- InAs (at 800 nm): refractive index (experimental) 3.73